{"formula": "AlAs (F-43m, zincblende (B3))", "source": "lab-measured", "unit cell": "a = 5.64 Å"}
{"formula": "Ba4Ge2SnS8Br2 (orthorhombic)", "source": "lab-measured", "unit cell": "a = 11.985 Å, b = 9.136 Å, c = 8.844 Å"}
{"formula": "Mg1.1333Fe1.8V0.0667O4 (Fd-3m, ceramic, spinel, slowly cooled at 10 C/h)", "source": "lab-measured", "unit cell": "a = 8.374 Å"}
{"formula": "Cs3Lu2Cl9 (R-3c, powder, Cs3Tl2Cl9 type)", "source": "lab-measured", "unit cell": "a = 12.939 Å, c = 18.29 Å"}
{"formula": "Cu2SnS3", "source": "lab-measured", "unit cell": "a = 5.43 Å"}
{"formula": "(SnS)1.20TiS2 (triclinic misfit layer, SnS sublattice of misfit compound)", "source": "lab-measured", "unit cell": "a = 5.683 Å, b = 5.832 Å, c = 11.68 Å"}
{"formula": "Gd2O3 (monoclinic B-type)", "source": "lab-measured", "unit cell": "a = 14.082 Å, b = 3.604 Å, c = 8.778 Å"}
{"formula": "Mo10PSi5 (I4/mcm, tetragonal)", "source": "lab-measured", "unit cell": "a = 9.85 Å, c = 4.817 Å"}
{"formula": "Ba3CuGa2F14", "source": "lab-measured", "unit cell": "a = 7.402 Å, b = 27.88 Å, c = 5.521 Å"}
{"formula": "Ba5SrLa2Fe4O15 (P63mc, Ba6Nd2Al4O15 type)", "source": "lab-measured", "unit cell": "a = 11.819 Å, c = 7.052 Å"}
{"formula": "TiNBr (FeOCl type)", "source": "lab-measured", "unit cell": "a = 3.927 Å, b = 3.349 Å, c = 8.332 Å"}
{"formula": "FeOOH (goethite)", "source": "lab-measured", "unit cell": "b = 3.03 Å"}
{"formula": "MnO2 (P42/mnm, polianite (rutile type))", "source": "lab-measured", "unit cell": "a = 4.44 Å"}
{"formula": "Ni9Bi2S8 (P4/mmm, bismutohauchecornite)", "source": "lab-measured", "unit cell": "a = 7.37 Å"}
{"formula": "Th (293 K)", "source": "lab-measured", "unit cell": "a = 5.09 Å"}
{"formula": "Ca4.5Si6O16(OH)(H2O)5 (normal 11 Å tobermorite, tobermorite-2M (MDO2), c-unique monoclinic cell, gamma 123.18 deg)", "source": "lab-measured", "unit cell": "a = 6.732 Å, b = 7.369 Å, c = 22.68 Å"}
{"formula": "MgPr (Pm-3m, CsCl type)", "source": "lab-measured", "unit cell": "a = 3.885 Å"}
{"formula": "RbPrSiS4 (orthorhombic)", "source": "lab-measured", "unit cell": "a = 6.461 Å, b = 6.649 Å, c = 17.116 Å"}
{"formula": "Ba2MgOsO6 (Fm-3m, double perovskite)", "source": "lab-measured", "unit cell": "a = 8.076 Å"}
{"formula": "Li1.25Fe0.25Mn1.5O4 (spinel)", "source": "lab-measured", "unit cell": "a = 8.2 Å"}
{"formula": "Ni1.91Mn1.29Ga0.8 (austenite, cubic Heusler, 363 K)", "source": "lab-measured", "unit cell": "a = 5.839 Å"}
{"formula": "Pt(NH3)2Cl4 (cis)", "source": "lab-measured", "unit cell": "a = 11.559 Å, b = 10.225 Å, c = 6.088 Å"}
{"formula": "CaFe(SiO3)2 (hedenbergite, diopside type)", "source": "lab-measured", "unit cell": "a = 9.854 Å, b = 9.024 Å, c = 5.263 Å"}
{"formula": "CrAs (orthorhombic)", "source": "lab-measured", "unit cell": "a = 3.49 Å, b = 6.22 Å"}